CoSb | measured | density 8.8 g/cm³
Al (given as specific gravity, 293 K) | measured | density 2.699 g/cm³
Li9Ge4 (Cmcm, directly measured, not X-ray density) | measured | density 2.62 g/cm³
Ba(Pr0.5Nb0.5)O3 (perovskite-type) | measured | density 6.444 g/cm³
PuO2 (cubic, 298 K) | measured | density 11.5 g/cm³
SrTiO3 (given as specific gravity) | measured | density 5.1 g/cm³
SrTiO3 | measured | density 5.117 g/cm³
Y (hex) | measured | density 4.46 g/cm³
(UO2)Si7O15 (uranosilite, calculated from X-ray cell) | measured | density 3.25 g/cm³
YI3 (Ce-doped) | measured | density 4.6 g/cm³
P (black phosphorus) | measured | density 2.7 g/cm³
FeWO4 (ferberite, specific gravity, 298 K) | measured | density 7.51 g/cm³
CuGaSiTe4 (tetragonal, calculated from X-ray cell) | measured | density 5.25 g/cm³
MgO (periclase) | measured | density 3.56 g/cm³
Cu2(OH)3Cl (Pnma, atacamite) | measured | density 3.776 g/cm³
Pb0.8Sn0.2Te (Fm-3m, NaCl type, 300 K) | measured | density 7.91 g/cm³
NaH (X-ray density) | measured | density 1.363 g/cm³
CaSiO3(H2O)0.35 | measured | density 2.67 g/cm³
In2O3 (Ia-3, bixbyite, theoretical density from the crystal structure) | measured | density 7.12 g/cm³
Ca3V10O28(H2O)17 (pascoite) | measured | density 2.46 g/cm³
ZrN (theoretical density) | measured | density 7.32 g/cm³
BaSO4 (barite, typical value for natural mineral) | measured | density 4.48 g/cm³
Li2S (Fm-3m, CaF2 type) | measured | density 1.66 g/cm³
MgSiO3 (I41/a, powder, tetragonal garnet) | measured | density 3.557 g/cm³